Values from experiment

- BaO: electronic permittivity (experimental) 3.558
- AgGaSe2 (I-42d, chalcopyrite): electronic permittivity (experimental) 6.8
- Cu2O: electronic permittivity (experimental) 7
- SiC (P63mc, 6H, 300 K): electronic permittivity (experimental) 6.7
- TlCl (at 5 K or lower, 5 K): electronic permittivity (experimental) 5
- Pb0.792Sn0.208Te (2.6e+18 carriers per cm³, p-type, 82 K): electronic permittivity (experimental) 43.3
- V2O5 (along c): electronic permittivity (experimental) 4.49
- C70 (film, square of refractive index extrapolated to zero frequency, nanocrystalline film, 300 K): electronic permittivity (experimental) 3.76
- EuF2 (Fm-3m, fluorite, 80 K): electronic permittivity (experimental) 2.42
- Ag2Te (α, monoclinic): electronic permittivity (experimental) 16
- CdTe (cubic): electronic permittivity (experimental) 7.2
- CaF2 (fluorite): electronic permittivity (experimental) 2.045
- LiF (square of refractive index, labelled sodium D line): electronic permittivity (experimental) 1.92
- CoO (295 K): electronic permittivity (experimental) 5.3
- B (R-3m, β-rhombohedral, along c): electronic permittivity (experimental) 8.41
- Ga0.28In0.72As (polycrystal, 300 K): electronic permittivity (experimental) 11
- KCl (Fm-3m, NaCl type): electronic permittivity (experimental) 2.13
- Ga2O3 (C2/m, β): electronic permittivity (experimental) 3.53
- Na0.02Ca0.98Al1.98Si2.02O8 (plagioclase (anorthite), at optical frequencies): electronic permittivity (experimental) 2.51
- CdGeP2 (I-42d, chalcopyrite, in the basal plane): electronic permittivity (experimental) 10.221
- SiC (6H, from analysis of published optical data, in the basal plane, 298 K): electronic permittivity (experimental) 6.52
- NaF (low temperature): electronic permittivity (experimental) 1.75
- RbI (square of refractive index): electronic permittivity (experimental) 2.6
- Ga2O3 (film, from Cauchy fit of refractive index, 290-900 nm): electronic permittivity (experimental) 3.57
- MgS (Fm-3m, rock salt): electronic permittivity (experimental) 5.1
- PbCl2 (square of refractive index): electronic permittivity (experimental) 4.5
- NaI: electronic permittivity (experimental) 2.91
- RbI (298 K): electronic permittivity (experimental) 2.61
- In2S3: electronic permittivity (experimental) 6.5
- TlCl (Pm-3m, CsCl type, square of refractive index extrapolated to infinite wavelength): electronic permittivity (experimental) 5.1
- InSb (cubic): electronic permittivity (experimental) 15.7
- AlN (P63mc, wurtzite, in the basal plane): electronic permittivity (experimental) 4.16